Measurements on La3Ga5SiO14 (langasite) yield an elastic constant C33 of 261.68 GPa.
By experiment, one obtains for Ho (hexagonal, 298 K) an elastic constant C33 of 79.6 GPa.
Measurements on Mg1.8Fe0.2SiO4 (olivine, 1100 K) yield an elastic constant C33 of 206.6 GPa.
By experiment, one obtains for Zn (hexagonal, adiabatic, 295 K) an elastic constant C33 of 63.47 GPa.
Measurements on UPt3 (hexagonal) yield an elastic constant C33 of 289.1 GPa.
Measurements on Zn (hexagonal, adiabatic, 400 K) yield an elastic constant C33 of 61.68 GPa.
By experiment, one obtains for Ca5(PO4)3F (fluorapatite, natural Durango crystal, adiabatic, 298 K) an elastic constant C33 of 185 GPa.
Measurements on Mg yield an elastic constant C33 of 64.7 GPa.
Measurements on SiC (α) yield an elastic constant C33 of 566 GPa.
Measurements on NaMgF3 (perovskite (orthorhombic), 298 K) yield an elastic constant C33 of 142.5 GPa.
By experiment, one obtains for Sc (P63/mmc, hcp, 300 K) an elastic constant C33 of 107 GPa.
Measurements on KAl3Si3O10(OH)2 (mica, monoclinic) yield an elastic constant C33 of 54.9 GPa.
Measurements on BaMgF4 yield an elastic constant C33 of 130 GPa.
By experiment, one obtains for HgS (cinnabar) an elastic constant C33 of 50.92 GPa.
By experiment, one obtains for Fe2SiO4 (fayalite, 360 K) an elastic constant C33 of 231.9 GPa.
Measurements on NaNO2 (294 K) yield an elastic constant C33 of 63.4 GPa.
By experiment, one obtains for Co (hexagonal, 293 K) an elastic constant C33 of 358.1 GPa.
Measurements on GaN (298 K) yield an elastic constant C33 of 400 GPa.
By experiment, one obtains for La2CuO4 (297 K) an elastic constant C33 of 200 GPa.
By experiment, one obtains for Bi (295 K) an elastic constant C33 of 38.2 GPa.
Measurements on ZnO (P63mc, wurtzite) yield an elastic constant C33 of 213.8 GPa.
By experiment, one obtains for SiO2 (coesite, 298 K) an elastic constant C33 of 231.6 GPa.
Measurements on Ca0.591Na0.409Mg0.591Al0.409Si2O6 (omphacite, hydrous, about 710 ppm water) yield an elastic constant C33 of 249.6 GPa.
By experiment, one obtains for CaAl2Si2O8 (anorthite, 298 K) an elastic constant C33 of 156 GPa.